Experimental results

composition	Debye temperature (lab-measured) [K]
AgBr (Fm-3m, NaCl type, elastic)	137
Nd (double hcp (α), 298 K)	148
Ru (298 K)	415
Ba8Al16Ge30 (resistivity)	380
H2 (solid, para-hydrogen, low-temperature limit, calorimetric)	122
Mn (low-temperature value)	410
CaF2 (calorimetric)	480
Pb (moderate-temperature value)	88
EuRu2Ge2 (from anisotropic recoil-free fraction, along c)	450
Mg (from specific heat at T near half the Debye temperature, calorimetric)	330
W (powder, from temperature factor B, measured at 300 and 78 K, diffraction)	325
Am (low-temperature limit, calorimetric)	121